composition & method & heat capacity [J/(mol K)] \\
\hline
Zn (0.08% Pb, 273 to 373 K) & experiment & 25.7 \\
Ho2O3 (powder, 302.21 K) & experiment & 115.3 \\
Cu (average value for solid) & experiment & 24.8 \\
W (tabulated as constant-volume specific heat, 300 K) & experiment & 25 \\
Na3AlF6 (cryolite, monoclinic, 298 K) & experiment & 215 \\
KSCN (298 K) & experiment & 88.5 \\
Al (293 K) & experiment & 24.02 \\
BeCl2 (298 K) & experiment & 64.85 \\
BaO (Fm-3m, rock salt, 298 K) & experiment & 45.42 \\
BaSO4 (298.15 K) & experiment & 102.16 \\
SiC (298 K) & experiment & 28.4 \\
FeS2 (Pa-3, pyrite, 298 K) & experiment & 61.9 \\
PbO (red, 298 K) & experiment & 49.33 \\
NaCl (Fm-3m, rock salt, 300 K) & experiment & 50.56 \\
Au (Fm-3m, fcc, 298.15 K) & experiment & 25.418 \\
Se (trigonal, 298.15 K) & experiment & 25.09 \\